{"formula": "KAlSi3O8 (at 589 nm, microcline, greatest principal value)", "source": "measured", "refractive index": 1.525}
{"formula": "BeSO4(H2O)4 (at 589 nm, in the basal plane)", "source": "measured", "refractive index": 1.4714}
{"formula": "Al2O3 (at 589 nm, sapphire)", "source": "measured", "refractive index": 1.8}
{"formula": "NH4Fe3(SO4)2(OH)6 (at 589 nm, ammoniojarosite, in the basal plane)", "source": "measured", "refractive index": 1.8}
{"formula": "CaMg4(AsO3)2F4 (at 589 nm, nanlingite)", "source": "measured", "refractive index": 1.82}
{"formula": "Ca6Si3O11(OH)2 (at 589 nm, dellaite, least principal value)", "source": "measured", "refractive index": 1.65}
{"formula": "Ca(UO2)2(PO4)2(H2O)3 (P4/mmm, at 589 nm, meta-autunite (9 A hydrate), tetragonal P4/mmm, along c)", "source": "measured", "refractive index": 1.596}
{"formula": "Ca7Mg(SiO4)4 (Pnn2, at 589 nm, bredigite, middle principal value)", "source": "measured", "refractive index": 1.716}
{"formula": "CaCO3 (R-3c, at 1600 nm, calcite, relative to air, along c, 293 K)", "source": "measured", "refractive index": 1.477}
{"formula": "CaZnAsO4(OH) (P212121, at 589 nm, austinite, greatest principal value)", "source": "measured", "refractive index": 1.783}
{"formula": "MnPO4 (at 589 nm, purpurite, greatest principal value)", "source": "measured", "refractive index": 1.92}
{"formula": "Sr0.6Ba0.4Nb2O6 (tetragonal tungsten bronze, along c)", "source": "measured", "refractive index": 2.27}